Reported measurements

K0.005Na0.697Ca0.298Al1.298Si2.702O8 (at 589 nm, plagioclase, heat-treated, after heat treatment, middle principal value) by measurement -> refractive index 1.5
CaF2 (Fm-3m, at 1076 nm, fluorite) by measurement -> refractive index 1.4
Al2O3 (median index) by measurement -> refractive index 1.8
ZnMnFe2Fe(OH)2(H2O)7(PO4)3(H2O)2 (at 589 nm, schoonerite, middle principal value) by measurement -> refractive index 1.7
Ca(UO2)2(AsO4)2(H2O)8 (at 589 nm, uranospinite, natural, uniaxial, water content variable, in the basal plane) by measurement -> refractive index 1.6
CaCO3 (at 589 nm, aragonite, pure aragonite, greatest principal value) by measurement -> refractive index 1.7
CaSO4(H2O)0.5 (at 589 nm, bassanite, greatest principal value) by measurement -> refractive index 1.6
Y2SiO5 (C2/c, monoclinic C) by measurement -> refractive index 1.8
Al2O3 (α, in the basal plane) by measurement -> refractive index 1.8
K2LiAlF6 (at 589 nm, in the basal plane) by measurement -> refractive index 1.4
Na6Mg2(CO3)4(SO4) (at 589 nm, tychite, mean index) by measurement -> refractive index 1.5
BaTiO3 (cubic perovskite) by measurement -> refractive index 2.4
K2Pt(NO2)3Br3 (isomer with all NO2 trans to Br, greatest principal value) by measurement -> refractive index 1.9
ThO2 (film, crystalline sol-gel coating) by measurement -> refractive index 1.9
Ce(SO4)2(H2O)4 (orange form, least principal value) by measurement -> refractive index 1.7
Nb (at 1500 nm, crystalline bulk) by measurement -> refractive index 1.6